- SrSO4 (orthorhombic, along [010], 298 K): static permittivity (lab-measured) 18.46
- SiO2 (amorphous, vitreous silica): static permittivity (lab-measured) 4
- BaFeF4 (at 100 MHz, along c, 298 K): static permittivity (lab-measured) 8
- PbCO3 (cerussite, at about 100 MHz, along c): static permittivity (lab-measured) 20